composition	unit cell (measured)
Ni(CN)2 (tetragonal)	a = 6.83 Å, c = 3.19 Å
HoGa (powder, CrB type, 295 K)	a = 4.279 Å, b = 10.787 Å, c = 4.045 Å